Reported measurements

composition & method & unit cell \\
\hline
Ni75.5Al24.5 (polycrystal, nanocrystalline, long-range order lost after high-pressure shear) & experiment & a = 3.591 Å \\
Ba4Co2Fe36O60 (U-type hexaferrite) & experiment & a = 5.89 Å, c = 113.22 Å \\
Ho2S3 (monoclinic) & experiment & a = 17.5 Å, b = 4.002 Å, c = 10.15 Å \\
Ca4Al6Si6O24CO3 (meionite, synthetic end member, tetragonal) & experiment & a = 12.13 Å \\
Tl0.8Cu0.2Ba2Ca3Cu4O12 (film, 1234, oxygen-deficient) & experiment & c = 18.74 Å \\
AgCrP2O7 (NaFeP2O7 (II) type) & experiment & a = 7.302 Å, b = 7.932 Å, c = 9.483 Å \\
Co (α (hexagonal), 293 K) & experiment & a = 2.507 Å, c = 4.069 Å \\
La (α hcp, 298 K) & experiment & a = 3.754 Å \\